Measured properties

GaSb (self-diffusion, for Sb) by measurement -> activation energy of diffusion 3.45 eV
W (Im-3m, bcc, second term of two-exponential fit, for W, 1700 to 3400 K) by measurement -> activation energy of diffusion 6.9 eV
Cd (for Cd, along c) by measurement -> activation energy of diffusion 0.78 eV
Ta (bcc, high-temperature region, for H) by measurement -> activation energy of diffusion 0.14 eV
Fe (δ, for S) by measurement -> activation energy of diffusion 2.2225 eV
InP (for P) by measurement -> activation energy of diffusion 5.64 eV
AgI (powder, γ, pressed powder, for Ag, 293 to 420 K) by measurement -> activation energy of diffusion 0.37 eV
Si (neutral-vacancy component, for As) by measurement -> activation energy of diffusion 3.44 eV
PbSe (for Pb, 673 to 1073 K) by measurement -> activation energy of diffusion 0.83 eV
GaSb (F-43m, zincblende, for Sb) by measurement -> activation energy of diffusion 3.45 eV
Ge (relaxed, for As, 763 to 873 K) by measurement -> activation energy of diffusion 2.42 eV
CeO2 (bulk cation interdiffusion in Sm2O3/CeO2 couple, for Sm, 1260 to 1448 K) by measurement -> activation energy of diffusion 2.69 eV